Measured properties

By experiment, one obtains for Mg (from specific heat between 1/3 and 2/3 of theta, calorimetric) a Debye temperature of 330 K.
Measurements on CdTe (low-temperature limit) yield a Debye temperature of 158 K.
By experiment, one obtains for KCl (from room-temperature elastic constants, elastic, 298 K) a Debye temperature of 227 K.
By experiment, one obtains for GaAs (F-43m, zincblende, calorimetric, 273.2 K) a Debye temperature of 362 K.
Measurements on Sm0.91Y0.09S (black phase, calorimetric) yield a Debye temperature of 268 K.
By experiment, one obtains for Cr (from temperature dependence of scattering, 10-297 K) a Debye temperature of 510 K.
Measurements on Pd (from elastic constants extrapolated to 0 K, elastic, 0 K) yield a Debye temperature of 275 K.
Measurements on Ti3SiC2 (312 MAX phase, elastic) yield a Debye temperature of 813 K.
Measurements on AgCl (from heat capacity at T near half theta, calorimetric) yield a Debye temperature of 180 K.
By experiment, one obtains for Zr (from specific heat at T near half the Debye temperature, calorimetric) a Debye temperature of 240 K.
Measurements on Ti0.1Nb0.9 (calorimetric) yield a Debye temperature of 261 K.
By experiment, one obtains for KI (Fm-3m, NaCl structure, near 0 K, elastic, 0 K) a Debye temperature of 131 K.